Reported measurements

Ba4.5Sm9Ti18O54 (ceramic, microwave frequency) | experimental | static permittivity 78.91
PbZrO3 (ceramic, at 1 MHz, 293 K) | experimental | static permittivity 110
Ba3MnTa2O9 (ceramic, at microwave frequency) | experimental | static permittivity 27
Eu2BaZnO5 (ceramic, microwave frequency) | experimental | static permittivity 18.1
SiO2 (amorphous, film, LPCVD low-temperature oxide) | experimental | static permittivity 4.3
Al2O3 (sapphire, at 10 GHz, along c, 298 K) | experimental | static permittivity 11.5
Zr0.513Hf0.487TiO4 (ceramic, microwave frequency, sintered at 1600 C) | experimental | static permittivity 41
ZnTe (cubic, same clamped and unclamped) | experimental | static permittivity 10.1
Ca0.4Li0.3Nd0.3TiO3 (ceramic, microwave frequency) | experimental | static permittivity 126
CdGa2Se4 (in the basal plane) | experimental | static permittivity 9.7
CuCl (F-43m, zincblende, constant strain) | experimental | static permittivity 8.3
Ba3MgTa2O9 (ceramic, perovskite, microwave frequency, reverse microemulsion route) | experimental | static permittivity 25.2
CdS (hexagonal 6mm, constant stress (free), along c) | experimental | static permittivity 10.3
CaCO3 (calcite, Iceland spar, at 400 MHz, along c) | experimental | static permittivity 8
Y(Ti0.5W0.5)O4 (ceramic, at microwave frequency) | experimental | static permittivity 19.33
Si3N4 (amorphous, film, at 1 MHz, deposited at 380 C, contains hydrogen (Si-H 12-16%, N-H 2-7%)) | experimental | static permittivity 7
SiO2 (quartz, constant strain (clamped), along c) | experimental | static permittivity 4.63
CdTiO3 (orthorhombic distorted perovskite, 298 K) | experimental | static permittivity 250
Y3AlFe4O12 (garnet) | experimental | static permittivity 16
K0.5Na0.5Nb0.7Ta0.3O3 (film, at 1 MHz, thick film sintered at 1000 C, not fully dense, 298 K) | experimental | static permittivity 320
AlN (film, reactively evaporated film) | experimental | static permittivity 8.5
WO3 (monoclinic) | experimental | static permittivity 31
BaZr0.1Ti0.9O3 (ceramic) | experimental | static permittivity 2998
PbZr0.95Ti0.05O3 (ceramic) | experimental | static permittivity 295
Pb0.988(Ti0.48Zr0.52)0.976Nb0.024O3 (ceramic, perovskite, tetragonal, free (constant stress), poled, along perpendicular to poling) | experimental | static permittivity 1730
BaTiO3 (approximate, along c, 298 K) | experimental | static permittivity 100
Li2SO4(H2O)1 (epsilon11 component, 298 K) | experimental | static permittivity 5.6
Ta2O5 (film, reactively evaporated) | experimental | static permittivity 16
Pb0.9Sr0.1(Zn0.333Nb0.667)0.2(Zr0.5Ti0.5)0.8O3 (ceramic, poled ceramic, tetragonal and rhombohedral phases coexist) | experimental | static permittivity 1832
Ca0.65Nd0.35Ti0.65Ga0.35O3 (ceramic, microwave frequency) | experimental | static permittivity 45
BaTiO3 (ceramic, at 1 MHz, 358 K) | experimental | static permittivity 1440
SrTiO3 (film, under dc bias field of about 10 kV/cm, on LaAlO3, approximate, 50 K) | experimental | static permittivity 1700